Laboratory data

IBr (Cmc21, intramolecular, for I-Br, 293 K) by measurement -> bond length 2.52 Å
ZnSe (F-43m, zinc blende, for Zn-Se) by measurement -> bond length 2.45 Å
USi2 (α, for U-Si) by measurement -> bond length 3.03 Å
Ru (to 6 neighbours in adjacent layers, for Ru-Ru, 298 K) by measurement -> bond length 2.65 Å